Values from experiment

- WS2 (indirect, bulk): band gap (measured) 1.2 eV
- Ga2Se3 (defect zinc blende): band gap (measured) 1.98 eV
- AlN (P63mc, wurtzite, onset of energy-loss spectrum, EELS in STEM): band gap (measured) 6.1 eV
- In0.5Ga0.5P (direct): band gap (measured) 1.9 eV
- HgS (hexagonal): band gap (measured) 2.1 eV
- Ga0.97In0.03As (direct, n = 1e17 to 4e17 cm-3, optical absorption and luminescence, 77 K): band gap (measured) 1.47 eV
- Cu2BaGeS4 (trigonal): band gap (measured) 2.49 eV
- InP (direct, 0 K): band gap (measured) 1.43 eV
- GaP (approximate value): band gap (measured) 2.2 eV
- SnSe (film, vacuum thermally evaporated): band gap (measured) 0.9 eV
- Sr2Ta2O7 (powder): band gap (measured) 4.55 eV
- CdSe (from conductivity slope or optical absorption edge, not stated which, 298 K): band gap (measured) 1.74 eV
- Hg2Nb2O7: band gap (measured) 1.8 eV
- Se (amorphous, film, 300 K): band gap (measured) 2.1 eV
- CuSCN: band gap (measured) 3.5 eV
- AgGaSe2 (I-42d, chalcopyrite): band gap (measured) 1.65 eV